Experimental results

formula & method & second-harmonic coefficient [pm/V] \\
\hline
LiInS2 (at 10600 nm, d31, measured relative to GaAs d36) & experiment & 6.1 \\
RbBe2BO3F2 (R32, d11) & experiment & 0.45 \\
LiTaO3 (at 1064 nm, trigonal, d33, congruent) & experiment & 16 \\
CsTiOAsO4 (at 1320 nm, d31, absolute value) & experiment & 1.1 \\
RbTiOPO4 (orthorhombic, d32) & experiment & 3.6 \\
KNbO3 (d33) & experiment & 21 \\